formula & method & activation energy of diffusion [kcal/mol] \\
\hline
Au (polycrystal, for Au, 977 to 1321 K) & experiment & 41.7 \\
InP (F-43m, zinc blende, for P, 1173 to 1273 K) & experiment & 130.3 \\
NaCl (halite, via neutral vacancy pairs, approximate, for Cl) & experiment & 57 \\
Fe (polycrystal, γ, for Fe, 1429 to 1623 K) & experiment & 64 \\
Au (chemical diffusion, 0-8.77 at% Ag, for Ag, 1079 to 1290 K) & experiment & 37 \\
Cr0.51Fe0.49 (polycrystal, for Cr, 1223 to 1593 K) & experiment & 70 \\
Ti (Im-3m, β (bcc), low-temperature range of non-Arrhenius data, for Ni, 1173 to 1523 K) & experiment & 29.6 \\
Sn (for Sn, 451 to 495 K) & experiment & 25.6 \\
V (polycrystal, for C, 333 to 438 K) & experiment & 27.29 \\
Ag (for Zn) & experiment & 42 \\
Cr0.18Ti0.82 (polycrystal, for Cr, 1198 to 1453 K) & experiment & 44.5 \\
Co0.799Ni0.201 (for Co, 1118 to 1261 K) & experiment & 73.5 \\
Fe0.7Pd0.3 (chemical interdiffusion, for Fe, 1373 to 1523 K) & experiment & 57.9 \\
PbSiO3 (amorphous, for Pb, 573 to 873 K) & experiment & 24.8 \\
Fe0.9379C0.0621 (polycrystal, for Fe, 1273 to 1573 K) & experiment & 53.8 \\
KAlSi3O8 (orthoclase, for Na) & experiment & 52.7 \\
Au (for Au, 873 to 1227 K) & experiment & 39.36 \\
Na2Si9O19 (amorphous, glass, self-diffusion, for Na, 543 to 743 K) & experiment & 21.1 \\
LiF (self-diffusion, for F) & experiment & 50 \\
Pd (for D) & experiment & 4.9 \\
Al (polycrystal, for Zn, 678 to 927 K) & experiment & 30.9 \\
Nb0.4Ti0.6 (interdiffusion, from smoothed plot against composition, for Nb, 1273 to 1863 K) & experiment & 50 \\
Cu0.525Zn0.475 (Im-3m, β, A2 bcc, 47-48 at% Zn, disordered, for Sb, 771 to 867 K) & experiment & 23.5 \\
Fe (Im-3m, α, for Au, 973 to 1173 K) & experiment & 64.2 \\
CaTiSiO5 (titanite, approximate, linear Arrhenius part of gas release, for He) & experiment & 45 \\
Ag2S (α (cubic, high-temperature), for S) & experiment & 24 \\
Fe0.95V0.05 (polycrystal, for V, 1273 to 1723 K) & experiment & 57 \\
U (beta, for H, 971 to 1023 K) & experiment & 3.6 \\
C (for U, in the basal plane) & experiment & 115 \\
Co0.0003Ni0.9997 (polycrystal, contains 0.1-0.2% Mg, for Ni, 1423 to 1663 K) & experiment & 65.9 \\
Al (self-diffusion, average of experimental values, for Al) & experiment & 32 \\
La (polycrystal, for Au, 873 to 1073 K) & experiment & 18.1 \\